Reported measurements

Q: What isomer shift has been measured for Np2O2Te (relative to NpAl2, for Np, 4.2 K)?
A: 26.3 mm/s.

Task: give the experimental result for SnS (relative to α-Sn, for Sn).
Answer: isomer shift 1.25 mm/s